{"formula": "Mg (P63/mmc, hcp, in the basal plane, 78 to 90 K)", "source": "experimental", "linear thermal expansion coefficient [10⁻⁶/K]": 13}
{"formula": "TiN0.78 (93 to 300 K)", "source": "experimental", "linear thermal expansion coefficient [10⁻⁶/K]": 3.02}
{"formula": "Zn2GeO4 (average above room temperature)", "source": "experimental", "linear thermal expansion coefficient [10⁻⁶/K]": 3.9}
{"formula": "SiO2 (polycrystal, tridymite, 293 to 873 K)", "source": "experimental", "linear thermal expansion coefficient [10⁻⁶/K]": 14.4}
{"formula": "SiO2 (α-quartz, along a)", "source": "experimental", "linear thermal expansion coefficient [10⁻⁶/K]": 12.38}
{"formula": "Sn (bc tetragonal)", "source": "experimental", "linear thermal expansion coefficient [10⁻⁶/K]": 21.4}
{"formula": "NiCr2O4 (spinel, listed for 800 °C)", "source": "experimental", "linear thermal expansion coefficient [10⁻⁶/K]": 7.3}
{"formula": "Ti (P63/mmc, hcp, 293 to 473 K)", "source": "experimental", "linear thermal expansion coefficient [10⁻⁶/K]": 8.9}
{"formula": "Tb (P63/mmc, hcp, 298 to 1273 K)", "source": "experimental", "linear thermal expansion coefficient [10⁻⁶/K]": 11.7}
{"formula": "CsBr (Pm-3m, CsCl structure, 270 K)", "source": "experimental", "linear thermal expansion coefficient [10⁻⁶/K]": 46.7}
{"formula": "Al2O3 (ceramic, corundum, 298 K)", "source": "experimental", "linear thermal expansion coefficient [10⁻⁶/K]": 6}
{"formula": "CaF2 (listed for H--doped CaF2, 290 K)", "source": "experimental", "linear thermal expansion coefficient [10⁻⁶/K]": 21}